Values from experiment

- Al2O3 (ceramic, at 2460 MHz, 99.5% alumina, density 3.82 g/cm3, 1251 K): static permittivity (experimental) 10.44
- LiNb3O8 (ceramic, at microwave frequency): static permittivity (experimental) 34
- KBr: static permittivity (experimental) 4.8762
- ZnAl1.9(Zn0.5Ti0.5)0.1O4 (Fd-3m, ceramic, spinel, at microwave frequency, sintered at 1400 C in oxygen): static permittivity (experimental) 9.1
- Ba8Li2Ta6O24 (polycrystal, 8H, 298 K): static permittivity (experimental) 28
- K0.8Na0.2NbO3 (orthorhombic, unclamped, poled along [001]C, multidomain, in the basal plane, 298 K): static permittivity (experimental) 390
- LiF (Fm-3m, NaCl structure, 200 K): static permittivity (experimental) 8.81
- InP (cubic -43m, constant stress (free)): static permittivity (experimental) 12.35
- CaV2O6 (C2/m, ceramic, monoclinic, microwave frequency, 95.5% dense): static permittivity (experimental) 10.2
- Al2O3 (sapphire, along c): static permittivity (experimental) 11.5
- S (at 100-1000 Hz, along b, 298 K): static permittivity (experimental) 3.95
- BaTiO3 (ceramic, laminate, 0.103 mol% V, 0.10 wt% MnO, 0.1 wt% SiO2 added): static permittivity (experimental) 2000
- Al2O3 (R-3c, sapphire, microwave substrate value, in the basal plane): static permittivity (experimental) 9.4
- Na0.5K0.5NbO3 (ceramic, perovskite, sintered with 5 mol% LiF, 298 K): static permittivity (experimental) 415
- CdSe (in the basal plane): static permittivity (experimental) 9.2
- Ca2B6O11(H2O)5 (colemanite, eps33, at 1 kHz, 293 K): static permittivity (experimental) 25